{"formula": "Si (donor (0/+), for Fe)", "source": "measured", "defect level above the valence band [eV]": 0.39}
{"formula": "Si (double donor, Te+/Te2+ (A-center), optical threshold, approximate, for Te)", "source": "measured", "defect level above the valence band [eV]": 0.73}
{"formula": "Si (acceptor, substitutional, dilute limit, for In)", "source": "measured", "defect level above the valence band [eV]": 0.16}
{"formula": "Ge (Fd-3m, diamond, shallow acceptor, for B)", "source": "measured", "defect level above the valence band [eV]": 0.011}
{"formula": "Si (deep acceptor, for Fe-Al complex)", "source": "measured", "defect level above the valence band [eV]": 0.21}
{"formula": "Si (for Re)", "source": "measured", "defect level above the valence band [eV]": 0.4}
{"formula": "GaAs (F-43m, zincblende, acceptor, Ga site, for Cd)", "source": "measured", "defect level above the valence band [eV]": 0.035}
{"formula": "Ge (double acceptor, first level (0/-), for Zn)", "source": "measured", "defect level above the valence band [eV]": 0.03}
{"formula": "GaP (F-43m, zincblende, shallow acceptor, Ga site, for Cd)", "source": "measured", "defect level above the valence band [eV]": 0.1022}
{"formula": "Si (for interstitial Fe-substitutional B pair)", "source": "measured", "defect level above the valence band [eV]": 0.1}
{"formula": "CdTe (acceptor, A-centre, for Cl_Te-V_Cd complex)", "source": "measured", "defect level above the valence band [eV]": 0.12}
{"formula": "GaAs (acceptor, for Cu)", "source": "measured", "defect level above the valence band [eV]": 0.14}